Values from experiment

composition & method & density [g/cm³] \\
\hline
Al2O3 (R-3c, corundum, ruby and sapphire) & experiment & 4 \\
K2Al2O4(H2O)3 (orthorhombic) & experiment & 2.13 \\
B13.8C1.5 (R-3m) & experiment & 2.456 \\
Ge15Ga10Te75 (amorphous) & experiment & 5.525 \\
CaCO3 (calcite, given as specific gravity) & experiment & 2.7 \\
PbSe2O5 (monoclinic) & experiment & 5.93 \\
RbV(SO4)2(H2O)12 (293 K) & experiment & 1.915 \\
Ca2Al2SiO7 (gehlenite) & experiment & 3.05 \\
CaMg(CO3)2 (R-3, powder, dolomite, X-ray density, unshocked natural sample) & experiment & 2.879 \\
KMgSO4Cl(H2O)3 (kainite) & experiment & 2.131 \\
Ta (bars of melted metal) & experiment & 16.64 \\
ZrO2 (P21/c, baddeleyite, pigment, specific gravity) & experiment & 5.69 \\
Ca3Cr2(SiO4)3 (uvarovite garnet, mean specific gravity of gem material) & experiment & 3.77 \\
Fe2O3 (hematite, given as specific gravity) & experiment & 5 \\
Rb2MoO4 & experiment & 3.85 \\
SiC (F-43m, 3C) & experiment & 3.214 \\
LiK2BP2O8 (monoclinic, from X-ray cell) & experiment & 2.632 \\
NiI2 (hexagonal) & experiment & 5.834 \\
CuI (marshite, specific gravity of mineral) & experiment & 5.68 \\
P (yellow, 288 to 293 K) & experiment & 1.83 \\
CuCr2O7(H2O)2 & experiment & 2.283 \\
P2O5 (amorphous, glass, 195 K) & experiment & 2.382 \\
K2PtI6 & experiment & 5.18 \\
Ag3CuS2 (I41/amd, jalpaite, calculated from X-ray cell) & experiment & 6.827 \\